Laboratory data

Researchers measured Na2CaMg(PO4)2 (brianite) and found that its unit cell is a = 13.38 Å, b = 5.23 Å, c = 9.13 Å. Researchers measured Y1.2Ce0.8Fe17 (R-3m, powder, rhombohedral Th2Zn17 type, 298 K) and found that its unit cell is a = 8.49 Å, c = 12.394 Å. Researchers measured Na2Fe5Si8O22(OH)2 (riebeckite) and found that its unit cell is a = 9.73 Å, b = 18.06 Å, c = 5.33 Å. Researchers measured Pt5Ga3 (orthorhombic) and found that its unit cell is a = 8.031 Å, b = 3.94 Å, c = 7.44 Å. Researchers measured Na3Zr2Si2PO12 (powder, monoclinic NASICON, 293 K) and found that its unit cell is a = 15.589 Å, b = 9.03 Å, c = 9.224 Å. When Se (P3121, trigonal) is measured, the unit cell is a = 4.368 Å, c = 4.958 Å. When NiTe (P63/mmc, NiAs type) is measured, the unit cell is a = 3.98 Å, c = 5.38 Å. Researchers measured Fe (Fm-3m, γ, fcc, A1, high-temperature phase, stable above 1184 K) and found that its unit cell is a = 3.647 Å. When Ni0.87Fe2.10O4 (Fd-3m, ceramic, spinel) is measured, the unit cell is a = 8.343 Å. Researchers measured Rb2O2 and found that its unit cell is a = 4.201 Å, b = 7.075 Å, c = 5.983 Å. Researchers measured BaAl2Si3O10(H2O)4 (edingtonite) and found that its unit cell is a = 9.54 Å, b = 9.65 Å, c = 6.5 Å. Researchers measured Ti (polycrystal, substrate blasted with 250-320 um grit and acid etched, under coating) and found that its unit cell is a = 2.931 Å, c = 4.646 Å.